Laboratory data

formula	Young's modulus (measured) [GPa]
Pt	164.6
Cu (99.98% Cu, 473 K)	104
As2Se3 (amorphous)	18.5
Ni (99.7% purity, 673 K)	190.25
Au (99.99% purity, 973 K)	58
Cu0.903Zn0.097	105
Y2O3 (ceramic, cubic)	165
MgF2 (ceramic, Irtran 1, hot-pressed)	114.37
Co (α, hcp)	203
Cu (typical value)	120
BAs (cubic)	326
Mo (polycrystal, drawn wire)	329